Experimental results

compound	diffusion prefactor D0 (experimental) [cm²/s]
Fe (α, for H)	0.0012
InP (for In)	100000
TiO2 (for Ti, 1470 to 1783 K)	0.0024
Mg (P63/mmc, hcp, first of two values listed, for Mg)	1
Pb0.13Tl0.87 (for Pb)	17
Zr (for Cr, 1173 to 1473 K)	0.00417
Cu (for Sb, 873 to 1273 K)	0.34
Fe (α (bcc), impurity diffusion, for C)	0.004
Ti (β, chemical diffusion, for N, 1173 to 1843 K)	0.035
SiO2 (amorphous, fused silica, 18O tracer, enriched SiO2 glass couple, for O, 1473 to 1673 K)	2.6
Cu0.533Zn0.467 (polycrystal, β, ordered, curved Arrhenius plot, value near 300 C, for Cu, 573 K)	0.8
KCl (Fm-3m, NaCl structure, for Cl, 813 to 973 K)	10000